{"formula": "Sm (heat of atomisation)", "source": "experimental", "cohesive energy [kJ/mol]": 207}
{"formula": "Sc (enthalpy of atomization)", "source": "experimental", "cohesive energy [kJ/mol]": 378}
{"formula": "S (enthalpy of atomisation at 298 K, not 0 K, 298 K)", "source": "experimental", "cohesive energy [kJ/mol]": 277.17}
{"formula": "Pu (enthalpy of vaporization at 298 K, 298 K)", "source": "experimental", "cohesive energy [kJ/mol]": 342}
{"formula": "Al (0 K)", "source": "experimental", "cohesive energy [kJ/mol]": 327.6}
{"formula": "Pt (standard enthalpy of atomization)", "source": "experimental", "cohesive energy [kJ/mol]": 565.7}
{"formula": "Bi (trigonal, standard enthalpy of atomisation, 298 K)", "source": "experimental", "cohesive energy [kJ/mol]": 207.1}
{"formula": "Ga (atomisation enthalpy at 298.15 K, 298.15 K)", "source": "experimental", "cohesive energy [kJ/mol]": 286}
{"formula": "Fe (atomisation enthalpy at 298 K, 298.15 K)", "source": "experimental", "cohesive energy [kJ/mol]": 416.3}
{"formula": "Pr (0 K)", "source": "experimental", "cohesive energy [kJ/mol]": 356.7}
{"formula": "Nd (enthalpy of atomization from standard state, 298 K)", "source": "experimental", "cohesive energy [kJ/mol]": 328}
{"formula": "CaO", "source": "experimental", "cohesive energy [kJ/mol]": 1062}
{"formula": "As (atomisation enthalpy at 298 K, 298 K)", "source": "experimental", "cohesive energy [kJ/mol]": 289}
{"formula": "Cu (atomization enthalpy at 0 K, 0 K)", "source": "experimental", "cohesive energy [kJ/mol]": 336}
{"formula": "Al (standard enthalpy of atomisation)", "source": "experimental", "cohesive energy [kJ/mol]": 314}
{"formula": "Au (fcc, heat of atomization at 298 K, 298 K)", "source": "experimental", "cohesive energy [kJ/mol]": 345}
{"formula": "La (enthalpy of sublimation at 298 K, 298 K)", "source": "experimental", "cohesive energy [kJ/mol]": 431}
{"formula": "Au (bulk heat of sublimation)", "source": "experimental", "cohesive energy [kJ/mol]": 368.2}
{"formula": "Ta (enthalpy of atomization)", "source": "experimental", "cohesive energy [kJ/mol]": 774}
{"formula": "LaAs", "source": "experimental", "cohesive energy [kJ/mol]": 1039}
{"formula": "Pu (atomisation enthalpy at 298 K, from standard state, 298 K)", "source": "experimental", "cohesive energy [kJ/mol]": 364.4}
{"formula": "V (sublimation enthalpy)", "source": "experimental", "cohesive energy [kJ/mol]": 515}
{"formula": "Sc (heat of sublimation)", "source": "experimental", "cohesive energy [kJ/mol]": 378}
{"formula": "Bi (sublimation enthalpy to atoms)", "source": "experimental", "cohesive energy [kJ/mol]": 209.6}